Experimental results

| composition | transverse speed of sound [m/s], measured |
|---|---|
| LiIO3 (point group 6, thickness shear, piezoelectrically stiffened, along a) | 2520 |
| Sm0.91Y0.09S (Fm-3m, polycrystal, NaCl type) | 2570 |
| Zn4Si2O7(OH)2(H2O) (hemimorphite, single observed shear mode, near a-c plane; along = direction cosines, along [-0.355,-0.004,-0.935], 298 K) | 3190 |
| SiO2 (amorphous, film, electron-beam evaporated in UHV) | 3330 |
| Co | 3000 |
| PbTe | 1560 |
| ZnO (P63mc, wurtzite) | 2940 |
| GaAs (polarised along [1-10], along [110]) | 2480 |
| Al2O3 (along c) | 6300 |
| SiC (ceramic, sintered, high density plate) | 7220 |
| (BiS)1.2(TiS2)2 (polycrystal, textured, slower mode, governed by interlayer bonding, in the basal plane) | 1350 |
| Pb0.99Mn0.01Te | 1560 |
| Ti4AlN3 (413 MAX phase) | 5200 |
| YFeO3 | 4000 |
| Si (average value) | 5420 |
| BaSnO3 (cubic, 298 K) | 3330 |